Measured properties

[measured] SiC (hexagonal): density = 3.2 g/cm³
[measured] NaNbO3 (lueshite (perovskite)): density = 4.4 g/cm³